Laboratory data

| formula | Néel temperature [K], measured |
|---|---|
| Ba2YOsO6 (Fm-3m, double perovskite) | 68 |
| LaFeAsO (powder, approximate) | 140 |
| CoSO4 (α, CrVO4 type) | 15.5 |
| Li2IrO3 (β, incommensurate spiral order) | 38 |